- Si (for Pd): defect level above the valence band (measured) 0.33 eV
- C (film, diamond, acceptor, activation energy of hole concentration, [B] 1.5e17 to 2e18 cm-3, for B): defect level above the valence band (measured) 0.38 eV
- SiC (P63mc, 6H, acceptor, thermal activation energy, for B): defect level above the valence band (measured) 0.39 eV
- GaP (double acceptor (2-/-), substitutional on cation site, for Fe): defect level above the valence band (measured) 2.1 eV